Values from experiment

By experiment, one obtains for CaTiO3 (at 589 nm, orthorhombic) a refractive index of 2.33.

Measurements on ZnS (P63mc, wurtzite, 298 K) yield a refractive index of 2.37.